Researchers measured Pt0.9275V0.0725 (polycrystal, solution treated and water quenched) and found that its Vickers hardness is 159 kgf/mm².
When Os (hcp, as-cast) is measured, the Vickers hardness is 800 kgf/mm².
When NbTiVZr (Im-3m, bcc) is measured, the Vickers hardness is 335 kgf/mm².
When TiSi2 (orthorhombic, HV 0.1) is measured, the Vickers hardness is 870 kgf/mm².
Researchers measured Ni0.822W0.178 (film, nanocrystalline, as electrodeposited) and found that its Vickers hardness is 602 kgf/mm².
Researchers measured Pt0.442Rh0.558 (annealed, composition converted from wt%, 273.15 K) and found that its Vickers hardness is 150 kgf/mm².
When AlCoCrFe (polycrystal, without oxide dispersion, mechanically alloyed and spark plasma sintered, 298 K) is measured, the Vickers hardness is 1050 kgf/mm².
Researchers measured Fe80P13C7 (amorphous) and found that its Vickers hardness is 745 kgf/mm².
Researchers measured CaF2 (Fm-3m, fluorite, approximate, rounded value) and found that its Vickers hardness is 200 kgf/mm².
When Mo0.8954Ir0.1046 (186 K) is measured, the Vickers hardness is 731 kgf/mm².
When NiS (millerite, natural mineral, 100 g load, isotropic sections) is measured, the Vickers hardness is 236 kgf/mm².
Researchers measured Fe2B (film, layer on 0.07% C steel, electrolysis boriding at 950 C, microhardness) and found that its Vickers hardness is 1450 kgf/mm².
When Y (P63/mmc, α, hcp, highly anisotropic) is measured, the Vickers hardness is 40 kgf/mm².
Researchers measured FeS (hexagonal, approximate, inclusion in steel) and found that its Vickers hardness is 240 kgf/mm².
Researchers measured Mg70Ca10Al20 (amorphous) and found that its Vickers hardness is 199 kgf/mm².
Researchers measured Th (annealed) and found that its Vickers hardness is 38 kgf/mm².
Researchers measured MnSiO3 (rhodonite) and found that its Vickers hardness is 750 kgf/mm².
Researchers measured TiC (Fm-3m, B1 (NaCl)) and found that its Vickers hardness is 3000 kgf/mm².
When VC (Fm-3m, B1) is measured, the Vickers hardness is 2760 kgf/mm².
When SiO2 (amorphous, fused silica) is measured, the Vickers hardness is 635 kgf/mm².
Researchers measured TiN (film, 100 gf load, indent measured optically, 9.5 um reactively sputtered coating) and found that its Vickers hardness is 3240 kgf/mm².
Researchers measured Nb (polycrystal, 298 K) and found that its Vickers hardness is 60 kgf/mm².
Researchers measured KH2PO4 (along c) and found that its Vickers hardness is 183 kgf/mm².
When Cr (film, chromium plate) is measured, the Vickers hardness is 800 kgf/mm².
When Os (P63/mmc, polycrystal, hcp, arc-melted button, approximate) is measured, the Vickers hardness is 800 kgf/mm².
When Pt0.764Ni0.236 (soft condition) is measured, the Vickers hardness is 180 kgf/mm².
When V (Im-3m, bcc) is measured, the Vickers hardness is 55 kgf/mm².
Researchers measured UIn0.2Ni4.8 (F-43m, UNi5 type) and found that its Vickers hardness is 587 kgf/mm².
Researchers measured Mo0.901Hf0.099 (300 K) and found that its Vickers hardness is 450 kgf/mm².
When Ni3Al (HV0.01 load) is measured, the Vickers hardness is 325 kgf/mm².
Researchers measured SiC (α (hexagonal)) and found that its Vickers hardness is 3500 kgf/mm².
Researchers measured Ti0.8Nb0.2 (annealed and quenched, read from smoothed curve through data) and found that its Vickers hardness is 150 kgf/mm².